{"formula": "Np(NpO2)2(SeO3)3 (Np(2) neptunyl bond, for Np-O)", "source": "experimental", "bond length [Å]": 1.901}
{"formula": "BaY2CuO5 (Pnma, powder, shortest of several, for Ba-O)", "source": "experimental", "bond length [Å]": 2.596}
{"formula": "HgI2 (P42/nmc, tetragonal, for Hg-I)", "source": "experimental", "bond length [Å]": 2.786}
{"formula": "Y (hexagonal, to closest atom out of basal plane, for Y-Y)", "source": "experimental", "bond length [Å]": 3.56}
{"formula": "Pu (δ′, tetragonal, for Pu-Pu, 750 K)", "source": "experimental", "bond length [Å]": 3.27}
{"formula": "K2ReF6 (for Re-F)", "source": "experimental", "bond length [Å]": 1.953}
{"formula": "ZnO (P63mc, wurtzite, the three bonds not parallel to c, for Zn-O)", "source": "experimental", "bond length [Å]": 1.973}
{"formula": "ZrS3 (P21/m, ZrSe3 type, variant A, for Zr-S)", "source": "experimental", "bond length [Å]": 2.602}
{"formula": "K8Sn44 (Pm-3n, clathrate-I, shortest framework bond, at position 3, split-site refinement with vacancies, for Sn-Sn)", "source": "experimental", "bond length [Å]": 2.717}
{"formula": "(NH4)2Cu(SO4)2(H2O)6 (shortest of three Cu-OH2 distances, for Cu-O, 123 K)", "source": "experimental", "bond length [Å]": 1.97}
{"formula": "SeZnO3 (Pnma, powder, orthorhombic perovskite, average over ZnO6 octahedron, for Zn-O, 298 K)", "source": "experimental", "bond length [Å]": 2.16}
{"formula": "N4S4 (P21/c, monoclinic, for S-N)", "source": "experimental", "bond length [Å]": 1.6}
{"formula": "YBa2Cu3O6.40 (P4/mmm, powder, tetragonal, Cu2-O2 in-plane bond, for Cu-O, 296 K)", "source": "experimental", "bond length [Å]": 1.944}
{"formula": "Fe3(PO4)2 (grand mean over phosphate tetrahedra, for P-O)", "source": "experimental", "bond length [Å]": 1.534}
{"formula": "HgTe (for Hg-Te)", "source": "experimental", "bond length [Å]": 2.79}
{"formula": "HoSb (Fm-3m, NaCl type (B1), for Ho-Sb)", "source": "experimental", "bond length [Å]": 3.06}
{"formula": "Mn (Fm-3m, γ, phase stable above 1360 K, for Mn-Mn)", "source": "experimental", "bond length [Å]": 2.732}
{"formula": "K2CrOH(CrO4)2 (P21/m, shortest distance at octahedral Cr(III) site, Cr(1)-O(3), for Cr-O)", "source": "experimental", "bond length [Å]": 1.974}
{"formula": "La0.8Ca0.2Cr0.87Co0.1Cu0.03O3 (La-O2 bond, for La-O)", "source": "experimental", "bond length [Å]": 2.469}
{"formula": "Mg(N3)2(H2O)6 (Fmmm, within azide anion, for N-N)", "source": "experimental", "bond length [Å]": 1.17}
{"formula": "Po (for Po-Po)", "source": "experimental", "bond length [Å]": 3.359}
{"formula": "HoRhSi (Pnma, TiNiSi type, shortest of the Rh-Si distances, same plane, for Rh-Si)", "source": "experimental", "bond length [Å]": 2.397}
{"formula": "Cs2Pt(CN)4(FHF)0.39 (intrachain Pt-Pt spacing, for Pt-Pt, along c)", "source": "experimental", "bond length [Å]": 2.833}
{"formula": "BaS3 (P-421m, within trisulphide ion, for S-S)", "source": "experimental", "bond length [Å]": 2.07}